Reported measurements

[experimental] BeO (ceramic, 99% BeO ceramic, 293 K): breakdown field = 0.15 MV/cm
[experimental] Al2O3 (film, RF sputtered film): breakdown field = 1 MV/cm
[experimental] Al2O3 (ceramic, 99.5% alumina, 0.64 mm thick): breakdown field = 0.24 MV/cm
[experimental] SiC (P63mc, 6H, donor doping 3e16 cm-3, in the basal plane, 298 K): breakdown field = 1.7 MV/cm
[experimental] TiO2: breakdown field = 0.06 MV/cm
[experimental] HfO2: breakdown field = 5 MV/cm
[experimental] Bi1.5Zn0.9Nb1.5O6.9 (film, 150 nm thick film): breakdown field = 5.1 MV/cm
[experimental] SiO2 (amorphous, film): breakdown field = 15 MV/cm
[experimental] SiC (P63mc, 4H, donor doping 3e16 cm-3, along c, 298 K): breakdown field = 2.8 MV/cm
[experimental] MgO (Fm-3m): breakdown field = 12 MV/cm
[experimental] SiO2 (amorphous, film, electron-beam-assisted CVD, 350 °C substrate, 198 nm thick): breakdown field = 3.8 MV/cm
[experimental] Pr2O3 (film): breakdown field = 4 MV/cm
[experimental] SrBi2Ta2O9 (film, maximum, Pt electrodes): breakdown field = 2.8 MV/cm
[experimental] Sc2O3 (film, forward bias at 5 mA/cm2, deposited at 100 C on n-GaN with ECR oxygen plasma): breakdown field = 1.5 MV/cm
[experimental] Al6Si2O13 (mullite, 298 K): breakdown field = 0.17 MV/cm
[experimental] NaI: breakdown field = 0.8 MV/cm
[experimental] KBr (at 1060 nm, optical breakdown, 30 ps Nd:YAG laser pulses): breakdown field = 5.33 MV/cm
[experimental] AlN (ceramic, 99.8% purity): breakdown field = 0.15 MV/cm
[experimental] SiO2 (amorphous, film, dc, deposited at 400 C from SiH4 + O2): breakdown field = 8.5 MV/cm
[experimental] Al6Si2O13 (ceramic, mullite, typical dielectric strength, depends on sample thickness and flaws): breakdown field = 0.078 MV/cm
[experimental] InP (1e+17 carriers per cm³, n-type, donor density about 1e17 cm-3): breakdown field = 0.75 MV/cm
[experimental] CaTiO3 (ceramic, capacitor ceramic): breakdown field = 0.22 MV/cm
[experimental] SiC (P63mc, 6H, in the basal plane, 298 K): breakdown field = 1.7 MV/cm
[experimental] KH2PO4 (optical-frequency field, bulk, uncertain up to 50%): breakdown field = 22.3 MV/cm